Experimental results

Zn(OH)2 (ε) was studied experimentally, and its density equals 3.053 g/cm³.
As measured, VO2 (P21/c, monoclinic, measured directly) is found to have a density of 4.65 g/cm³.
As measured, LaGaO3 (perovskite, from unit-cell volume) is found to have a density of 7.208 g/cm³.
As measured, Cu3SbSe4 (298 K) is found to have a density of 6 g/cm³.
As measured, Na2HPO4 (nahpoite, X-ray density from cell) is found to have a density of 2.58 g/cm³.
Cu2SnTe3 (cubic) was studied experimentally, and its density equals 6.23 g/cm³.
As measured, CaMoO4 (powellite, specific gravity of mineral) is found to have a density of 4.23 g/cm³.
As measured, Ca5(PO4)3F (P63/m) is found to have a density of 3.2 g/cm³.
Ni (99% Ni) was studied experimentally, and its density equals 8.9 g/cm³.
As measured, NaMg2CrSi3O10 (P-1, krinovite, directly measured, natural meteorite mineral) is found to have a density of 3.38 g/cm³.
As measured, As2O3 (P21/c, monoclinic) is found to have a density of 4.14 g/cm³.
NaBa4(BN2)3 (cubic, calculated from X-ray cell) was studied experimentally, and its density equals 4.61 g/cm³.
As measured, Be2SiO4 is found to have a density of 3 g/cm³.
As measured, Cr4(OH)6(NH3)12Br6(H2O)2 (Pbca, X-ray density) is found to have a density of 2.17 g/cm³.
As measured, AlPO4(H2O)2 (variscite, printed as specific gravity) is found to have a density of 2.5 g/cm³.
BeAl2O4 (chrysoberyl) was studied experimentally, and its density equals 3.75 g/cm³.